[experimental] BeO (ceramic, 99.5% BeO co-fired tape, 298 K): static permittivity = 6.6
[experimental] AsS (realgar, at 50 Hz): static permittivity = 7.6
[experimental] Ta2O5 (film, electron-beam evaporated): static permittivity = 21
[experimental] Be3Al2Si6O18 (beryl, in the basal plane): static permittivity = 7.023